In the laboratory, SiC (ceramic, α, sintered, density 3.10 g/cm3, 298 K) shows a thermal conductivity of 125 W/(m K).
In the laboratory, C (graphite, HOPG, heat-treated above 3000 C, approximate value, in the basal plane, 298 K) shows a thermal conductivity of 2000 W/(m K).
In the laboratory, Zr0.913Y0.087O1.957 shows a thermal conductivity of 2.3 W/(m K).
According to lab measurements, Ni (commercially pure, low carbon) has a thermal conductivity of 91 W/(m K).
In the laboratory, C (graphite, highly oriented pyrolytic graphite, in the basal plane, 298 K) shows a thermal conductivity of 2000 W/(m K).
In the laboratory, Ni (highest-purity specimen, 1200 K) shows a thermal conductivity of 76 W/(m K).
According to lab measurements, Bi2Te3 (along c) has a thermal conductivity of 0.58 W/(m K).
In the laboratory, SiC (n-type, nitrogen concentration 1e17 cm-3, along c, 80 K) shows a thermal conductivity of 4100 W/(m K).
In the laboratory, V (273 K) shows a thermal conductivity of 30 W/(m K).
According to lab measurements, SrBa7Al16Si30 (1e+21 carriers per cm³, 298 K) has a thermal conductivity of 2.3 W/(m K).
According to lab measurements, Ag (373 to 393 K) has a thermal conductivity of 418 W/(m K).
According to lab measurements, Cd (hexagonal) has a thermal conductivity of 97 W/(m K).